Reported measurements

formula	thermal conductivity (experimental) [W/(m K)]
InSb (lattice part)	15.5
Ta2C (ceramic, pressed and sintered, 293 K)	36
KCr(SO4)2(H2O)12 (298 K)	1.9
NaCl (rock salt, 273 K)	5.73
InAs (cubic, 300 K)	27.3
Ba0.3Sr0.6La0.1TiO3 (420 K)	4.4
Fe (473 K)	62.3
TiO2 (polycrystal, sample density 4.175 g/cm3, 400 K)	7.01
U (293 K)	26.8
U (sintered, 99.9% purity, 773 K)	30.3
Gd (in the basal plane, 200 K)	11.9
Ni (1500 K)	83
Ne (solid, 20 K)	0.3
Tl2SnTe3 (Tl2SnTe3 type, lattice part, 420 K)	0.24
ThO2 (1589 K)	2.91
Cu (773 K)	372
Tl (superconducting state, typical, depends on purity, 0.6 K)	120
Cu (annealed, 273.15 K)	390
Si0.635Ge0.365 (polycrystal, lattice part, hot pressed, grain size below 5 um)	3.1
KCl (300 K)	7.11
Mg2Si (300 K)	7.78
UO2 (approximate value, 293 K)	10
MgO (ceramic, 2% porosity, 300 K)	48.4
Ti (polycrystal, alpha, commercially pure, 298 K)	22
Cr (polycrystal, 1000 K)	71
Pb0.999In0.001Te0.999I0.001 (polycrystal, lattice part, n-type, spark plasma sintered, 300 K)	2
C (monolayer, graphene, suspended, CVD-grown, 3.8 um hole, in the basal plane, 500 K)	1400
Cu (6N purity, residual resistance ratio 7500, maximum, 8 K)	30000
Ta (Im-3m, bcc, 841 K)	67.99
Fe (273 K)	76.2
As (film, black arsenic, 124 nm thick, along armchair, 350 K)	3
Cu2SiS3 (with excess Si, 300 K)	2.3